Measurements on SiC (R3m, 15R, acceptor, first cubic site, for Ga) yield a defect level above the valence band of 305 meV.

Measurements on GaN (acceptor, Mg-implanted HVPE layer, for Mg, 50 K) yield a defect level above the valence band of 224 meV.

By experiment, one obtains for GaAs (acceptor, for Mg) a defect level above the valence band of 28.4 meV.

Measurements on GaAs (acceptor, for Si) yield a defect level above the valence band of 34.8 meV.

Measurements on GaN (film, 3.9e+17 carriers per cm³, acceptor, thermal ionization energy, heavily Mg-doped MBE layer, for Mg) yield a defect level above the valence band of 215 meV.

Measurements on InSb (acceptor ground state, extrapolated to zero magnetic field, p-type bicrystal with 5E15 cm-3 net acceptors, for shallow acceptor (Cd or Zn), 1.8 K) yield a defect level above the valence band of 9 meV.

Measurements on CdS (acceptor, for Li) yield a defect level above the valence band of 165 meV.

Measurements on SiC (F-43m, zincblende, acceptor, for Al) yield a defect level above the valence band of 275 meV.

By experiment, one obtains for CdTe (acceptor, Sb on Te site, for Sb) a defect level above the valence band of 103 meV.

By experiment, one obtains for GaAs (double donor, ++/+ transition, Ga site, for As antisite (EL2)) a defect level above the valence band of 520 meV.

By experiment, one obtains for GaP (F-43m, zincblende, acceptor, P site, for Si) a defect level above the valence band of 203 meV.

By experiment, one obtains for GaN (P63mc, wurtzite, acceptor, Ga site, for Be) a defect level above the valence band of 250 meV.